Experimental results

- CaCO3 (Pnma, (001) face, aragonite): Knoop hardness (measured) 340 kgf/mm²
- AlSb (300 K): Knoop hardness (measured) 360 kgf/mm²
- TiB2 (ceramic, molded from powder): Knoop hardness (measured) 3300 kgf/mm²
- AlN (100 g load, average): Knoop hardness (measured) 1225 kgf/mm²
- Mo2B: Knoop hardness (measured) 1660 kgf/mm²
- BeO (hexagonal): Knoop hardness (measured) 1300 kgf/mm²
- SiC (F-43m, (100) face, cubic (β), 100 g load, indenter parallel to edge, natural face): Knoop hardness (measured) 2525 kgf/mm²
- KCl (Fm-3m, (100) face, NaCl structure, along [110]): Knoop hardness (measured) 7.7 kgf/mm²
- C (graphite, pyrolytic graphite, 1000 g load, cracking likely, in the basal plane): Knoop hardness (measured) 103 kgf/mm²
- Sn (polycrystal, 25 g load): Knoop hardness (measured) 7.2 kgf/mm²
- PbS (rock salt, 300 K): Knoop hardness (measured) 70 kgf/mm²
- TiC: Knoop hardness (measured) 3000 kgf/mm²
- SiC ((001) face, α, 100 g load, average over azimuths): Knoop hardness (measured) 2545 kgf/mm²
- Cd: Knoop hardness (measured) 37 kgf/mm²
- Si (Fd-3m, diamond): Knoop hardness (measured) 1100 kgf/mm²
- C (Fd-3m, diamond, 1 kg (9.8 N) load): Knoop hardness (measured) 7000 kgf/mm²
- Cu (polycrystal, electrodeposited, pyrophosphate bath, fine-grained): Knoop hardness (measured) 92 kgf/mm²
- SiC (500 g load): Knoop hardness (measured) 2600 kgf/mm²
- BP (100 g load, orientation-dependent): Knoop hardness (measured) 3200 kgf/mm²
- ZrN (cubic): Knoop hardness (measured) 1800 kgf/mm²
- B: Knoop hardness (measured) 2700 kgf/mm²
- Y2O3 (cubic): Knoop hardness (measured) 875 kgf/mm²
- Al2O3 (R-3c, sapphire, Ti3+-doped laser crystal, 300 K): Knoop hardness (measured) 2000 kgf/mm²
- As2S3 (amorphous, glass): Knoop hardness (measured) 109 kgf/mm²